Experimental results

| composition | static permittivity, measured |
|---|---|
| Ag3AsS3 (proustite, constant stress (unclamped), along c) | 20 |
| LiF (Fm-3m, NaCl structure, 350 K) | 9.14 |
| P (black phosphorus, E parallel x, extrapolated to zero frequency, along x, 80 K) | 14.4 |
| HfO2 (amorphous, film, deposited at 400 °C) | 19 |